Laboratory data

Q: What density has been measured for P2S5 (P4S10)?
A: 2.1 g/cm³.

Q: What density has been measured for Sr(Ga0.5Os0.5)O3 (perovskite-type)?
A: 7.4 g/cm³.

Q: What density has been measured for CdTiO3 (perovskite type)?
A: 6.3 g/cm³.

Q: What density has been measured for Al2O3 (R-3c, corundum, white electrofused abrasive grain, 99.78 wt% Al2O3)?
A: 4 g/cm³.

Task: give the experimental result for Sn (specific gravity relative to water).
Answer: density 7.3 g/cm³

Q: What density has been measured for LiCoO2?
A: 5 g/cm³.

Task: give the experimental result for TiO2 (P42/mnm, rutile, specific gravity, natural mineral).
Answer: density 4.2 g/cm³

Q: What density has been measured for KMgSO4Cl(H2O)3 (kainite)?
A: 2.1 g/cm³.

Q: What density has been measured for Al(OH)3 (P21/c, gibbsite, 298 K)?
A: 2.4 g/cm³.

Task: give the experimental result for Hg4(SO4)N2 (F-43m, gianellaite, calculated from cell).
Answer: density 7.1 g/cm³

Task: give the experimental result for Na2Si2O5.
Answer: density 2.5 g/cm³

Q: What density has been measured for Y4GaSbS9 (orthorhombic)?
A: 4.3 g/cm³.

Q: What density has been measured for SiO2 (quartz, mean specific gravity of gem material)?
A: 2.6 g/cm³.

Task: give the experimental result for NaClO3 (cubic, X-ray density, 298 K).
Answer: density 2.5 g/cm³

Task: give the experimental result for Na (293 K).
Answer: density 0.97 g/cm³

Q: What density has been measured for Ca9Si6O18(OH)6(H2O)8 (P-1, jennite, X-ray density)?
A: 2.3 g/cm³.

Task: give the experimental result for KAlSi3O8 (microcline, synthetic).
Answer: density 2.6 g/cm³

Task: give the experimental result for ZrB12 (Fm-3m, D2f (UB12 type), X-ray density).
Answer: density 3.6 g/cm³

Task: give the experimental result for NaCaBeFSi2O6 (leucophanite, orthorhombic).
Answer: density 3 g/cm³

Task: give the experimental result for SmCl3(H2O)6 (triclinic).
Answer: density 2.4 g/cm³

Task: give the experimental result for CdSiP2 (I-42d, chalcopyrite).
Answer: density 4 g/cm³

Q: What density has been measured for Cs4Sn5S12 (orthorhombic, calculated from X-ray cell)?
A: 3.3 g/cm³.

Task: give the experimental result for NaAlSi3O8 (albite, specific gravity).
Answer: density 2.6 g/cm³

Q: What density has been measured for C (amorphous, film, diamond-like carbon, vacuum arc deposited, over 85% sp3, under 1% H, 100 nm thick)?
A: 2.9 g/cm³.

Q: What density has been measured for BaMg2Fe16O27 (W-type hexaferrite)?
A: 5.1 g/cm³.

Task: give the experimental result for NaB6 (300 K).
Answer: density 2.1 g/cm³

Task: give the experimental result for PbFCl (P4/nmm, matlockite, calculated from cell).
Answer: density 7.1 g/cm³

Task: give the experimental result for NaKZrSi3O9(H2O)2 (Pna21, georgechaoite, calculated from X-ray cell).
Answer: density 2.7 g/cm³

Task: give the experimental result for Ba14Si4Sb8Te32(Te3) (monoclinic, from X-ray cell).
Answer: density 5.7 g/cm³

Task: give the experimental result for ZnSe (F-43m, zincblende, 300 K).
Answer: density 5.3 g/cm³

Q: What density has been measured for LuSi2?
A: 7.8 g/cm³.

Q: What density has been measured for BaHPO4 (listed as specific gravity)?
A: 4.2 g/cm³.